{"formula": "BeO (at theoretical density, 873 K)", "source": "lab-measured", "thermal conductivity [W/(m K)]": 46.86}
{"formula": "W (1773 K)", "source": "lab-measured", "thermal conductivity [W/(m K)]": 106}
{"formula": "SiO2 (amorphous, vitreous, 773 K)", "source": "lab-measured", "thermal conductivity [W/(m K)]": 2.1}
{"formula": "BaFe12O19 (P63/mmc)", "source": "lab-measured", "thermal conductivity [W/(m K)]": 4}
{"formula": "Al2O3 (R-3c, ceramic, α, corundum, guideline value, technical ceramic, 673 K)", "source": "lab-measured", "thermal conductivity [W/(m K)]": 13}
{"formula": "Cu0.686Zn0.314 (approximate, composition from weight percent, 77 K)", "source": "lab-measured", "thermal conductivity [W/(m K)]": 48}
{"formula": "Ge (500 K)", "source": "lab-measured", "thermal conductivity [W/(m K)]": 33.8}
{"formula": "Al (77 K)", "source": "lab-measured", "thermal conductivity [W/(m K)]": 410}
{"formula": "B4C (ceramic, isotopic 10B and 13C, 98% dense, 360 K)", "source": "lab-measured", "thermal conductivity [W/(m K)]": 14.9}
{"formula": "Au (273 K)", "source": "lab-measured", "thermal conductivity [W/(m K)]": 306}
{"formula": "C (Fd-3m, diamond, type II, 373 K)", "source": "lab-measured", "thermal conductivity [W/(m K)]": 1500}
{"formula": "Cr4B (293 K)", "source": "lab-measured", "thermal conductivity [W/(m K)]": 11}